Laboratory data

formula	unit cell (experimental)
Tm	a = 3.53 Å, c = 5.58 Å